Measured properties

Researchers measured Ag (mean over 0 to 100 °C, 273 to 373 K) and found that its heat capacity is 25.9 J/(mol K).
Researchers measured Zr (298 K) and found that its heat capacity is 25.33 J/(mol K).
When TiO2 (I41/amd, anatase, 298 K) is measured, the heat capacity is 55.52 J/(mol K).
When LiF (300 K) is measured, the heat capacity is 40.2 J/(mol K).
Researchers measured ZrI3 (298 K) and found that its heat capacity is 103.9 J/(mol K).
Researchers measured K2B8O13 (crystalline phase, 298.15 K) and found that its heat capacity is 321.29 J/(mol K).
Researchers measured MgAl2O4 (spinel, mean over range, 282 to 371 K) and found that its heat capacity is 116 J/(mol K).
When Al23O27N5 (ceramic, spinel-type ALON, 296 K) is measured, the heat capacity is 874 J/(mol K).
When Ce (298.15 K) is measured, the heat capacity is 28.8 J/(mol K).
When B (298 K) is measured, the heat capacity is 11.78 J/(mol K).
When MoSi2 (I4/mmm, tetragonal, 298.15 K) is measured, the heat capacity is 64.9 J/(mol K).
Researchers measured S (298.15 K) and found that its heat capacity is 22.76 J/(mol K).
When SiO2 (amorphous, 273 K) is measured, the heat capacity is 41.7 J/(mol K).
When Zr (300 K) is measured, the heat capacity is 25.22 J/(mol K).
Researchers measured TiC (298 K) and found that its heat capacity is 33.64 J/(mol K).
Researchers measured Te and found that its heat capacity is 25.67 J/(mol K).
Researchers measured Np and found that its heat capacity is 29.7 J/(mol K).
When Os (P63/mmc, hcp, 298 K) is measured, the heat capacity is 24.5 J/(mol K).
Researchers measured Eu (Im-3m, bcc, 298 K) and found that its heat capacity is 27.66 J/(mol K).
When C (Fd-3m, diamond, 293 K) is measured, the heat capacity is 6.187 J/(mol K).
Researchers measured S (mean value, about room temperature to 100 C) and found that its heat capacity is 23.9 J/(mol K).
When P (cubic, 293 K) is measured, the heat capacity is 23 J/(mol K).
When UAsS (298 K) is measured, the heat capacity is 80.9 J/(mol K).
When Ca2Mg5Si8O22(OH)2 (tremolite, from fitted Cp equation, 298 K) is measured, the heat capacity is 655.9 J/(mol K).